Laboratory data

| formula | Poisson's ratio, lab-measured |
|---|---|
| Ca5(PO4)3OH (ceramic, hydroxyapatite, dense, sintered at atmospheric pressure) | 0.28 |
| Al (fcc, tension along [100], derived from measured elastic constants, along [100], 298 K) | 0.36 |
| AlN (ceramic, hot-pressed, 298 K) | 0.24 |
| InP | 0.3 |
| NaAlSiO4 (nepheline, natural mineral, Southeast Tuva) | 0.24 |
| Al2O3 (R-3c, ceramic, α, 99.9% pure, grain size 1-6 um, density 3.96 g/cm3) | 0.22 |
| Ba8Ni3Si43 (sample density 3.82 g/cm3, 298 K) | 0.22 |
| Lu2O3 (Ia-3, polycrystal, Mn2O3 type, 96% dense, 293 K) | 0.287 |
| Mn2SiO4 (isotropic, derived from measured elastic moduli, 300 K) | 0.315 |
| Pd77.5Cu6Si16.5 (amorphous, 298 K) | 0.41 |
| Au (fcc, as drawn) | 0.42 |
| Ti | 0.34 |
| AlN (bulk value) | 0.3 |
| Ca | 0.305 |
| Al (99.5% pure, 298 K) | 0.33 |
| Rb (Im-3m, bcc (A2)) | 0.292 |
| SiC (ceramic, hot-pressed, 298 K) | 0.18 |
| CaWO4 (tetragonal, Hill average of measured adiabatic single-crystal elastic constants, 293 K) | 0.299 |
| Al (isotropic-solid value) | 0.347 |
| MoSi2 (I4/mmm, tetragonal, sample density 6.041 g/cm3, about 97% dense) | 0.167 |
| Bi (R-3m, α-As type) | 0.33 |
| B4C (ceramic, typical polycrystalline ceramic, density 2.52 g/cm3) | 0.18 |
| Si (single-crystal ratio nu12, stress along cube edge, along [100]) | 0.281 |
| Th (Fm-3m, polycrystal, fcc, derived from measured elastic moduli) | 0.26 |